Experiment gives Cs (for Cs-Cs, 298 K) a bond length of 5.4 Å.
Experiments find that NaF (rock salt, for Na-F) has a bond length of 2.3 Å.
Experiments find that Nb3Si (P42/n, Ti3P type, for Nb-Si) has a bond length of 2.6 Å.
Experiment gives NiCl2(H2O)2 (for Ni-O) a bond length of 2 Å.
Experiment gives (NH4)2H2P2O7 (bridging oxygen of P-O-P, for P-O) a bond length of 1.6 Å.
Experiment gives Pu0.967Ga0.033 (delta, fcc, 1 wt.% Ga, local distance around Ga, for Ga-Pu, 80 K) a bond length of 3.1 Å.
Experiment gives KBrO3 (R3m, for Br-O) a bond length of 1.6 Å.
Experiment gives MoN (hexagonal, metal-metal distance within Mo triangular cluster, for Mo-Mo) a bond length of 2.7 Å.
Experiments find that Li2WO4 (mean over LiO4 tetrahedron, second Li site, for Li-O) has a bond length of 2 Å.
Experiments find that Tl3PO4 (P63, for P-O) has a bond length of 1.5 Å.
Experiments find that NiCl2(H2O)6 (water H2O(1), H bonded to O, for O-H) has a bond length of 0.94 Å.
Experiment gives S4N2 (P42nm, shorter of two S-N bonds, for S-N, 278 K) a bond length of 1.6 Å.
Experiments find that As (R-3m, rhombohedral arsenic structure (A7), intralayer distance, for As-As) has a bond length of 2.5 Å.
Experiment gives MnFe2O4 (Fd-3m, polycrystal, spinel, octahedral B site, mostly Fe with some Mn, for Fe-O, 300 K) a bond length of 2 Å.
Experiment gives TcCl4 (shorter of the listed distances for this pair, for Tc-Cl) a bond length of 2.2 Å.
Experiment gives Nd1.2Sr1.8Mn2O7 (polycrystal, in-plane Mn-O(3), for Mn-O, 298 K) a bond length of 1.9 Å.